Reported measurements

Experiments find that Cu2Sb (P4/nmm, Cu2Sb type, for Cu-Sb) has a bond length of 2.6 Å.
Experiments find that PbF2 (PbCl2 type, mean over 9 neighbours, for Pb-F) has a bond length of 2.6 Å.
Experiment gives XeF4 (P21/c, monoclinic, for Xe-F) a bond length of 1.9 Å.
Experiments find that Ba10(ReO5)6(OH)2 (basal bond of square pyramid, for Re-O) has a bond length of 1.9 Å.
Experiments find that Eu0.013Si5.85Al0.137O0.163N7.837 (P63/m, powder, β-SiAlON (β-Si3N4 type), shortest distance, mixed (Si/Al)-(N/O) sites, for Si-N) has a bond length of 1.7 Å.
Experiments find that LiY(PO3)4 (C2/c, shortest Li-O in LiO4 tetrahedron, for Li-O, 298 K) has a bond length of 2 Å.
Experiments find that CeAl2 (shortest Ce-Ce spacing, for Ce-Ce) has a bond length of 3.5 Å.
Experiments find that CsH2PO4 (P21/m, III (paraelectric, monoclinic), O1-H1, ordered hydrogen bond, for O-H, 298 K) has a bond length of 0.99 Å.
Experiments find that BaZrF6 (β (high-temperature), shorter Zr-F(B) bonds of ZrF8 dodecahedron, for Zr-F) has a bond length of 2 Å.
Experiment gives Tl2Mo6Se6 (hexagonal chain compound, mean of two in-plane distances, spread 0.01 A, for Mo-Se) a bond length of 2.6 Å.
Experiments find that Na2SnF6 (for Sn-F) has a bond length of 2 Å.
Experiment gives YBa2Cu3O6.95 (Pmmm, orthorhombic, Y-O(3) bond, for Y-O) a bond length of 2.4 Å.
Experiments find that Zn2P2O7 (C2/c, α, mean over second five-coordinated metal site, for Zn-O, 298 K) has a bond length of 2 Å.
Experiments find that Rh (fcc, for Rh-Rh) has a bond length of 2.7 Å.
Experiment gives NH4I (NaCl type, ammonium to halide ion distance, for N-I) a bond length of 3.6 Å.
Experiments find that FeF2 (rutile type, the other two bonds of the octahedron, for Fe-F) has a bond length of 2 Å.
Experiment gives La0.8Ca0.2MnO3 (La-O2 bond, for La-O) a bond length of 2.5 Å.
Experiments find that HfTe5 (Cmcm, within zigzag Te chains, for Te-Te) has a bond length of 2.9 Å.
Experiment gives EuB6 (Pm-3m, powder, CaB6 type, for B-B) a bond length of 1.7 Å.
Experiment gives RbNiF3 (hexagonal BaTiO3 type, Rb(I) site, mean of 12 distances, for Rb-F) a bond length of 3 Å.
Experiment gives Mg3Si2O5(OH)4 (lizardite, mean over SiO4 tetrahedron, for Si-O) a bond length of 1.6 Å.
Experiments find that CaAl12O19 (hibonite, shortest Al-O distance, tetrahedral Al(2) site, for Al-O) has a bond length of 1.8 Å.
Experiment gives (NH4)2TeBr6 (for Te-Br) a bond length of 2.7 Å.
Experiments find that K3CrO8 (I-42m, longer of two Cr-O distances, refined structure, for Cr-O) has a bond length of 1.9 Å.